Researchers measured NH4H2PO4 (tetragonal, point group -42m, clamped, along c) and found that its static permittivity is 14.

When KCl (at 5 K or lower, 5 K) is measured, the static permittivity is 4.49.